formula, source, resistivity [μΩ cm]
K (198 K), measured, 4
"Ga (orthorhombic, at 20-25 C, 298 K)", measured, 14
"In (printed as conductivity, 273 K)", measured, 8.33
"TiSi (Pnma, B27)", measured, 61
"Al (electrical conductivity, commercial purity)", measured, 2.82
Pd (electrical conductivity), measured, 10.5
ZrC, measured, 68
Ta (293 K), measured, 14.1